Values from experiment

composition, source, unit cell
Rh2Ge (Ni2Si type), experimental, "a = 7.58 Å, b = 5.45 Å, c = 4.01 Å"
"CaZn5 (P6/mmm, Zn5Ca type)", experimental, "a = 5.4 Å, c = 4.22 Å"
"K8Ge44 (Pm-3n, powder, clathrate I, vacancies on 6c framework sites)", experimental, a = 10.668 Å
"Ca2AlFeO5 (brownmillerite-type, C4AF, rounded value; sample's exact Al/Fe ratio uncertain)", experimental, b = 14.5 Å
Na2ZnCl4(H2O)3 (hexagonal), experimental, "a = 6.876 Å, c = 5.955 Å"
Ba(Pr0.5Nb0.5)O3 (perovskite), experimental, a = 4.27 Å
"GaN (P63mc, wurtzite)", experimental, c = 5.188 Å
"RbAu (Pm-3m, CsCl type)", experimental, a = 4.093 Å
"Ni1.75Fe0.5Ge0.75O4 (Fd-3m, spinel)", experimental, a = 8.25 Å
"In2Te3 (F-43m, zinc blende)", experimental, a = 6.16 Å
Ca3Al6Si18O48(H2O)16 (epistilbite), experimental, "b = 17.72 Å, c = 10.21 Å"
CaCl2 (CaCl2 type (C35)), experimental, "a = 6.24 Å, b = 6.43 Å, c = 4.2 Å"
"Ba0.88Ca0.12Zr0.12Ti0.88O3 (P4mm, ceramic, tetragonal, 298 K)", experimental, "a = 4.004 Å, c = 4.006 Å"
Hg3S2HfCl6 (monoclinic), experimental, "a = 12.914 Å, b = 7.348 Å, c = 6.612 Å"
"Fe(NH3)6(BF4)2 (Fm-3m, K2PtCl6 type)", experimental, a = 11.34 Å
"Y1.5Tm1.5Ga5O12 (Ia-3d, garnet)", experimental, a = 12.25 Å